- Mg2CaCl6(H2O)12 (at 589 nm, tachydrite, along c): refractive index (lab-measured) 1.513
- Al2SiO5 (Pnma, at 589 nm, sillimanite, mean over directions): refractive index (lab-measured) 1.666
- GaP (at 1100 nm): refractive index (lab-measured) 3.0981
- Pb(UO2)4(PO4)2(OH)4(H2O)7 (Cmcm, at 589 nm, renardite, greatest principal value): refractive index (lab-measured) 1.739
- MgCrO4(H2O)7 (at 589 nm, middle principal value): refractive index (lab-measured) 1.55
- BaSO4 (at 589 nm, barite, birefringent): refractive index (lab-measured) 1.65
- Rb2Co(SO4)2(H2O)6 (at 431 nm, least principal value): refractive index (lab-measured) 1.4951
- HgO (at 671 nm, montroydite, lithium line, greatest principal value): refractive index (lab-measured) 2.65
- Ni (at 1550 nm): refractive index (lab-measured) 3.38
- BaSO4 (Pnma, at 589 nm, baryte, middle principal value, 293 K): refractive index (lab-measured) 1.6371
- AgI (at 589 nm, miersite): refractive index (lab-measured) 2.2
- InAs (at photon energy near the band gap, 300 K): refractive index (lab-measured) 3.52
- RbAlSi3O8 (at 589 nm, feldspar, sanidine-like, greatest principal value): refractive index (lab-measured) 1.529
- LiIO3 (at 589 nm, hexagonal, along c, 298 K): refractive index (lab-measured) 1.74
- Ca2(UO2)3(PO4)2(OH)4(H2O)4 (Pbca, at 589 nm, phurcalite, greatest principal value): refractive index (lab-measured) 1.749
- Y3Al5O12 (Ce-doped): refractive index (lab-measured) 1.82
- NaBi(MoO4)2 (I41/a, at 643.8 nm, scheelite type, along c): refractive index (lab-measured) 2.209
- Gd4GeO8 (at 589 nm, least principal value): refractive index (lab-measured) 1.955
- GaF3 (at 589 nm): refractive index (lab-measured) 1.438
- Hg2Cl2 (at 589 nm, tetragonal, along c): refractive index (lab-measured) 2.6559
- K0.95Li0.05Ta0.48Nb0.52O3 (at 633 nm, tetragonal perovskite, poled along [001], along c, 298 K): refractive index (lab-measured) 2.227
- Al2O3 (film, at 550 nm): refractive index (lab-measured) 1.62
- NaCaAlF6(H2O) (at 589 nm, greatest principal value): refractive index (lab-measured) 1.42
- WO3 (at 500 nm, thin-film databook value): refractive index (lab-measured) 2